Q: What melting point has been measured for CoSn (incongruent)?
A: 943 °C.